composition, source, heat of fusion [kJ/mol]
SbBr3 (rhombic), experimental, 14.69
Te, experimental, 17.87
InAs, experimental, 77.04
NO (solid), experimental, 2.301
Se, experimental, 6.28
"Co (Fm-3m, α (fcc))", experimental, 16.2
MoCl4 (β), experimental, 21.6
Sb2O3, experimental, 54.39
B, experimental, 50.4
"Eu (Im-3m, A2 (bcc))", experimental, 8.36
H2O (ice I), experimental, 6.018
Li2SO4 (I), experimental, 7.53